composition	formation enthalpy (measured) [kJ/mol]
CuS (298 K)	-49
Tc2O7	-1120
Cu2O (Pn-3m, cuprite, 298.15 K)	-169
FeO (Fm-3m, wüstite, NaCl type, iron-deficient Fe1-xO, 298 K)	-267
NdSe (298 K)	-410
Al6Si2O13 (mullite, 298.15 K)	-6810
AlBr3 (298 K)	-526
MnS (α, cubic, 298 K)	-214
XeF4 (solid, 298 K)	-262
HgO (montroydite, 298.15 K)	-91
MgFe2O4 (298 K)	-1440
KCl (Fm-3m, B1, 298 K)	-436
ZrO2 (P21/c, baddeleyite)	-1100
Dy14W4O33 (298 K)	-16900
MnS (amorphous, pink form, 298 K)	-214
CaSO4(H2O)0.5 (α, 298 K)	-1580
NiSO4(H2O)7 (morenosite, 298 K)	-2980
KCN	-104
Th7Ru3 (hexagonal, 298 K)	-505
CoTe (NiAs type, 298 K)	-38
CsCl (α, 298.15 K)	-443
ScPO4(H2O)2 (298 K)	-2420
ScBr3 (298.15 K)	-743
AgCNS	88
Cu3N (298 K)	75
FeS (troilite, 298.15 K)	-101
As (yellow, 298 K)	15
Au0.845Sn0.155 (ζ, 273 K)	-4.1
CaMg3(CO3)4 (huntite, 298.15 K)	-4530
Ir2S3 (298 K)	-209
ZnS (β)	-203
Pb3O4 (298.15 K)	-718